Laboratory data

compound & method & refractive index \\
\hline
CaU2V12O37(H2O)20 (at 589 nm, rauvite) & experiment & 1.88 \\
PbSe (at 10420 nm) & experiment & 4.74 \\